Experimental results

- CdPd(CN)6 (Fm-3m, cubic face-centered, for C-N): bond length (measured) 1.11 Å
- S3N2Cl2 (P21, S1-N1 bond in ring cation, for S-N): bond length (measured) 1.617 Å
- BaPt(CN)4(H2O)4 (Pt-Pt spacing along chain, for Pt-Pt): bond length (measured) 3.321 Å
- As (Cmce, orthorhombic, black phosphorus type, for As-As): bond length (measured) 2.48 Å
- HfSe3 (P21/m, ZrSe3 type, variant B, chalcogen-chalcogen pair, for Se-Se): bond length (measured) 2.333 Å
- CuSO4(H2O)3 (shortest metal-oxygen distance in octahedron, for Cu-O): bond length (measured) 1.943 Å
- CuSO4(H2O)5 (water 5, H1, for O-H): bond length (measured) 0.97 Å
- CuSbS2 (wolfsbergite, for Cu-S): bond length (measured) 2.26 Å
- BaTi0.96Zr0.04O3 (for Ti-O): bond length (measured) 2.008 Å
- NaB15 (shortest Na-B distance, Na site I to isolated B(5), for Na-B): bond length (measured) 2.496 Å
- CaHAsO4 (P-1, weilite, shortest As-O distance, As(1) site, for As-O): bond length (measured) 1.661 Å
- LaOCl (Cl in the same layer, for La-Cl): bond length (measured) 3.18 Å
- CsPd2F5 (Imma, orthorhombic, octahedral Pd site, axial, for Pd-F): bond length (measured) 2.163 Å
- CaFeSi2O6 (C2/c, hedenbergite, C-centered clinopyroxene, mean of 6, M1 site, for Fe-O): bond length (measured) 2.131 Å
- K2Cr2O7 (triclinic, terminal Cr-O bonds, for Cr-O): bond length (measured) 1.63 Å
- Mg(PO2Cl2)2(POCl3)2 (P-1, P(1)-Cl(1), POCl3 group, for P-Cl): bond length (measured) 1.955 Å